Values from experiment

Measurements on TaFe2 yield a formation enthalpy of -57.8 kJ/mol.
Measurements on HgO (montroydite, 298 K) yield a formation enthalpy of -90.8 kJ/mol.
By experiment, one obtains for Mg0.17UO2.95 (α, hexagonal, isomorphous with α-UO2.95, 298.15 K) a formation enthalpy of -1291.4 kJ/mol.
Measurements on HgS (black, cubic, 298 K) yield a formation enthalpy of -54 kJ/mol.
Measurements on Cu2OCl2 (298 K) yield a formation enthalpy of -384.65 kJ/mol.
By experiment, one obtains for SrMoO4 (tetragonal) a formation enthalpy of -1559 kJ/mol.
By experiment, one obtains for NbCl5 (Nb2Cl10 type) a formation enthalpy of -797 kJ/mol.
Measurements on CuCl2 (298 K) yield a formation enthalpy of -218 kJ/mol.
By experiment, one obtains for MgS (298 K) a formation enthalpy of -345.8 kJ/mol.
By experiment, one obtains for SrHPO4 (298 K) a formation enthalpy of -1822 kJ/mol.
By experiment, one obtains for AgF (298 K) a formation enthalpy of -206 kJ/mol.
By experiment, one obtains for ZrO2 a formation enthalpy of -1089 kJ/mol.
Measurements on WCl5 (monoclinic) yield a formation enthalpy of -518 kJ/mol.
By experiment, one obtains for MgO (fine-crystalline, 298 K) a formation enthalpy of -597.98 kJ/mol.
By experiment, one obtains for NiCl2 (298.15 K) a formation enthalpy of -305.33 kJ/mol.
Measurements on BaBr2(H2O)2 (298 K) yield a formation enthalpy of -1365.2 kJ/mol.
By experiment, one obtains for USb2 (298 K) a formation enthalpy of -176 kJ/mol.
Measurements on Mn(IO3)2 yield a formation enthalpy of -669.44 kJ/mol.
Measurements on As2S3 (P21/c, α, orpiment, 298.15 K) yield a formation enthalpy of -85.8 kJ/mol.
Measurements on SiO2 (cristobalite, 298 K) yield a formation enthalpy of -906.9 kJ/mol.
Measurements on OsO4 (C2, monoclinic, 298 K) yield a formation enthalpy of -394.1 kJ/mol.
By experiment, one obtains for H1.08UO3 (α, 298 K) a formation enthalpy of -1301.7 kJ/mol.
By experiment, one obtains for SbCl3 (298 K) a formation enthalpy of -382.7 kJ/mol.
By experiment, one obtains for SO3 (298 K) a formation enthalpy of -446 kJ/mol.